Experimental results

CaH2 (Pnma, 298 K) | lab-measured | standard entropy 42 J/(mol K)
KReO4 (298 K) | lab-measured | standard entropy 167.82 J/(mol K)
Fe2SiO4 (fayalite, 298.15 K) | lab-measured | standard entropy 150.93 J/(mol K)
CaSO4 (soluble α, 298.15 K) | lab-measured | standard entropy 108.4 J/(mol K)
CaZrO3 (perovskite, 298.15 K) | lab-measured | standard entropy 100.08 J/(mol K)
Eu2O3 (cubic) | lab-measured | standard entropy 147 J/(mol K)
Li2Se (298 K) | lab-measured | standard entropy 66.5 J/(mol K)
Th3P4 (298 K) | lab-measured | standard entropy 221.8 J/(mol K)